Laboratory data

| composition | cohesive energy [kcal/mol], measured |
|---|---|
| Au (298 K) | 92 |
| Cu (heat of sublimation) | 81 |
| P (white) | 75.6 |
| P4O10 (crystalline, 298 K) | 1612.8 |